Measurements on Fe3O4 (magnetite, in air) yield a reflectance of 20.8 %.
Measurements on Si (at 10600 nm, 298 K) yield a reflectance of 30 %.
By experiment, one obtains for Ni (film, at 650 nm) a reflectance of 65.9 %.
By experiment, one obtains for K3Fe10S14 (I4/mmm, at 580 nm, bartonite, R1 polarisation, natural mineral) a reflectance of 22.7 %.
By experiment, one obtains for Ag0.669Al0.331 (film, at 255 nm, γ, 298 K) a reflectance of 43 %.
By experiment, one obtains for W (at 2500 nm, polished, near-normal incidence (10 deg), in vacuum, 293 K) a reflectance of 93.8 %.
Measurements on Pb3Sn4FeSb2S14 (at 640 nm, cylindrite, R2, higher of two polarisations) yield a reflectance of 34.4 %.
By experiment, one obtains for GaAs (at 514 nm) a reflectance of 39 %.
Measurements on W (at 10600 nm, listed for 9-11 um band) yield a reflectance of 95.5 %.
Measurements on LiF (at 420 nm) yield a reflectance of 3 %.
By experiment, one obtains for Al (film, at 650 nm, freshly evaporated) a reflectance of 90.5 %.
Measurements on Al (film, at 600 nm, coated plane mirror, directional-hemispherical) yield a reflectance of 90.2 %.
Measurements on KCl (at 23000 nm, sylvite, residual-ray band) yield a reflectance of 2.3 %.
Measurements on CuFe2S3 (at 420 nm, cubanite, maximum) yield a reflectance of 28 %.
Measurements on Cr (at 2000 nm, polished surface) yield a reflectance of 70 %.
By experiment, one obtains for Cu5FeS4 (at 589 nm, bornite) a reflectance of 22.4 %.
Measurements on Al (film, at 300 nm, approximate average) yield a reflectance of 88 %.
By experiment, one obtains for Co (film, at 633 nm, sputtered) a reflectance of 66 %.
Measurements on Cu3SbS4 (I-42m, at 640 nm, famatinite, R1, polished section) yield a reflectance of 26 %.
By experiment, one obtains for PdSbSe (P213, at 546 nm, milotaite, synthetic) a reflectance of 47.1 %.
By experiment, one obtains for PbTeCl2 (at 580 nm, kolarite, R1, minimum) a reflectance of 28.3 %.
Measurements on Cu5Te3 (at 700 nm, weissite, R1, lower of the bireflectance pair) yield a reflectance of 26.4 %.
By experiment, one obtains for Ag (at 1000 nm, polished) a reflectance of 97 %.
Measurements on MgAl2O4 (at 1000 nm, spinel, natural mineral, mean of measurements) yield a reflectance of 7.2 %.
Measurements on Tl2Sb6As4S16 (Pna21, at 580 nm, pierrotite, R1, lower reflectance of polished section) yield a reflectance of 30.2 %.
By experiment, one obtains for CaMn2O4 (at 650 nm, marokite, maximum of anisotropic reflectance, polished section) a reflectance of 17.9 %.
Measurements on MnS (Fm-3m, at 370 nm, alabandite, natural mineral, mean of measurements, in air) yield a reflectance of 28.6 %.
By experiment, one obtains for Co (at 10000 nm) a reflectance of 97 %.
By experiment, one obtains for FeS (P4/nmm, at 400 nm, mackinawite, R2, higher polarised value, natural mineral, minor Ni) a reflectance of 35.5 %.
Measurements on Fe7S8 (at 546 nm, pyrrhotite, monoclinic, R_e, higher principal reflectance) yield a reflectance of 39.9 %.
By experiment, one obtains for Sb2S3 (at 400 nm, stibnite, mean over grains, unpolarised, in air) a reflectance of 38.6 %.
By experiment, one obtains for As4S5 (at 700 nm, uzonite, R1, polished section) a reflectance of 19 %.